| composition | Young's modulus [GPa], lab-measured |
|---|---|
| Cu | 119.5 |